{"formula": "Mo3Si (cubic)", "source": "lab-measured", "formation enthalpy [kJ/mol]": -116.4}
{"formula": "V3Ge (cubic, 298 K)", "source": "lab-measured", "formation enthalpy [kJ/mol]": -141.2}
{"formula": "Fe2O3 (α, hematite, 298 K)", "source": "lab-measured", "formation enthalpy [kJ/mol]": -822.2}
{"formula": "Al2O3", "source": "lab-measured", "formation enthalpy [kJ/mol]": -1647}
{"formula": "MnSiO3 (rhodonite, 298.15 K)", "source": "lab-measured", "formation enthalpy [kJ/mol]": -1321.6}
{"formula": "Mg2Si2O6 (clinoenstatite, 298 K)", "source": "lab-measured", "formation enthalpy [kJ/mol]": -3094.2}
{"formula": "Al2O3(H2O)3 (bayerite, 298 K)", "source": "lab-measured", "formation enthalpy [kJ/mol]": -2576.5}
{"formula": "NaClO4 (298 K)", "source": "lab-measured", "formation enthalpy [kJ/mol]": -384.2}